Values from experiment

By experiment, one obtains for CoTi (cP2) a unit cell of a = 3 Å.
Measurements on CsZnBP2O8 (triclinic) yield a unit cell of a = 7.506 Å, b = 7.914 Å, c = 8.038 Å.
Measurements on CuBr (F-43m, zinc blende) yield a unit cell of a = 5.681 Å.
By experiment, one obtains for Ni3N (powder, ε-Fe3N type, hcp Ni subcell, not the sqrt(3) supercell) a unit cell of a = 2.668 Å, c = 4.312 Å.
Measurements on SiC (P3m1, α-SiC X, hexagonal) yield a unit cell of a = 3.079 Å, c = 25.184 Å.
Measurements on BaSnO3 (Pm-3m, cubic perovskite) yield a unit cell of a = 4.11 Å.
Measurements on Ce3AsS3 (cubic) yield a unit cell of a = 8.73 Å.
Measurements on Tl2Ba2CaCu2O8 (Tl2212) yield a unit cell of a = 3.85 Å, c = 29.318 Å.
Measurements on KCaF3 (perovskite-type) yield a unit cell of a = 8.742 Å.
Measurements on Mg3Ag (P63/mmc) yield a unit cell of a = 4.88 Å, c = 7.79 Å.
Measurements on V3Ge (Pm-3n, beta-W type (A15)) yield a unit cell of a = 4.76 Å.
By experiment, one obtains for C3N4 (polycrystal, β, film on Si) a unit cell of a = 6.28 Å, c = 2.37 Å.
By experiment, one obtains for ZrV2 (P63/mmc, C14) a unit cell of a = 5.28 Å, c = 8.66 Å.
By experiment, one obtains for LiZn (Fd-3m, NaTl type (B32)) a unit cell of a = 6.222 Å.
By experiment, one obtains for Pu (α, 298 K) a unit cell of a = 6.183 Å, b = 4.822 Å, c = 10.963 Å.
By experiment, one obtains for MoO3 (orthorhombic) a unit cell of a = 3.963 Å, b = 13.855 Å, c = 3.696 Å.